Values from experiment

formula & method & Vickers hardness [GPa] \\
\hline
Cr3C2 (50 g load) & experiment & 14 \\
Al62Co15Cu20Si3 (decagonal quasicrystal, 298 K) & experiment & 9.5 \\
MoSi2 (I4/mmm, polycrystal, C11b, hot-pressed at 1800 C, grain size 20.5 um) & experiment & 9.08 \\
Mo2C (β, hexagonal) & experiment & 15 \\